When La0.88Ce0.12FeO3 (orthorhombic perovskite, Fe-O1 bond, for Fe-O) is measured, the bond length is 2.0084 Å.
When W2B (I4/mcm, CuAl2 type, for W-W) is measured, the bond length is 2.666 Å.
When Mg2SiO4 (Pnma, forsterite, Mg(2)-O(3) bond, shorter pair, for Mg-O, 298 K) is measured, the bond length is 2.065 Å.
When K2NaMnF6 (equatorial, Jahn-Teller elongated octahedron, for Mn-F) is measured, the bond length is 1.86 Å.
Researchers measured Mg2SiO4 (olivine, typical Mg-O distance, for Mg-O) and found that its bond length is 2.11 Å.
Researchers measured Mn3GaC (polycrystal, cubic antiperovskite, for Mn-Mn, 300 K) and found that its bond length is 2.757 Å.
When Ag3Mo15Se19 (R-3c, In2Mo15Se19 type, shortest Mo-Mo, within Mo3 triangle of Mo9 cluster, for Mo-Mo) is measured, the bond length is 2.656 Å.
Researchers measured BaFI (for Ba-F) and found that its bond length is 2.694 Å.
When W (bcc, for W-W, 298 K) is measured, the bond length is 2.7 Å.
Researchers measured Rb2Pt(CN)4Br2 (P21/c, for Pt-C) and found that its bond length is 2.006 Å.
When CuCl (for Cu-Cl) is measured, the bond length is 2.32 Å.
Researchers measured CaCl2(H2O)6 (P321, for Ca-O) and found that its bond length is 2.45 Å.
Researchers measured U3Si2 (for Si-Si) and found that its bond length is 2.3 Å.
Researchers measured Be2SiO4 (mean Si-O distance in the silicate tetrahedra, for Si-O) and found that its bond length is 1.631 Å.
When Mg2SiO4 (Pnma, forsterite (olivine), mean octahedral M-O distance, for Mg-O) is measured, the bond length is 2.114 Å.
When Zn (P63/mmc, hcp, for Zn-Zn, in the basal plane) is measured, the bond length is 2.66 Å.
When PaO2 (CaF2 type, for Pa-O) is measured, the bond length is 2.38 Å.
Researchers measured ErRh4B4 (P42/nmc, primitive tetragonal, for Er-Rh) and found that its bond length is 2.93 Å.
When CaBe2Ge2 (P4/nmm, CaBe2Ge2 type, for Be-Ge) is measured, the bond length is 2.28 Å.
Researchers measured Cd (solid, listed as at melting point, for Cd-Cd) and found that its bond length is 2.97 Å.
Researchers measured Na2Cu(SO4)2(H2O)2 (equatorial Cu-O in elongated CuO6 octahedron, for Cu-O) and found that its bond length is 1.97 Å.
Researchers measured EuMo6S8 (R-3, Chevrel, shortest, to S(2), for Mo-S) and found that its bond length is 2.391 Å.
Researchers measured Yb3Ga5O12 (Ia-3d, garnet, octahedral site, for Ga-O) and found that its bond length is 2.002 Å.
Researchers measured Lu2CaMg2Si3O12 (Ia-3d, garnet, for Mg-O) and found that its bond length is 2.04 Å.
Researchers measured CrS (mS8, shortest Cr-S distance, distorted octahedron, for Cr-S) and found that its bond length is 2.43 Å.
Researchers measured Co(OH)2 (for Co-O) and found that its bond length is 2.097 Å.
Researchers measured Hg (trigonal, for Hg-Hg) and found that its bond length is 3 Å.
Researchers measured HgSe (F-43m, sphalerite (B3), for Hg-Se) and found that its bond length is 2.635 Å.
Researchers measured CaTaO2N (Pnma, powder, orthorhombic perovskite, mixed O/N site, longest two of six bonds, for Ta-(O,N)) and found that its bond length is 2.033 Å.
Researchers measured SrFe(CN)5NO(H2O)4 (C2/m, for Fe-C) and found that its bond length is 1.94 Å.
Researchers measured LiNH2BH3 (Pbca, α, for Li-N) and found that its bond length is 2.02 Å.
When AgCd (Pm-3m, CsCl type, for Ag-Cd) is measured, the bond length is 2.89 Å.